Values from experiment

Experiments find that Na0.6VSe2 (R3m, type I, Na0.55TiS2 type, X-ray density, 300 K) has a density of 4.76 g/cm³. Experiments find that LiIO3 (P6322, hexagonal (E2_3)) has a density of 4.5 g/cm³. Experiment gives GeS (amorphous, red-brown form, specific gravity) a density of 3.31 g/cm³. Experiments find that CaMnSi2O6 (C2/c, johannsenite, from X-ray cell) has a density of 3.522 g/cm³.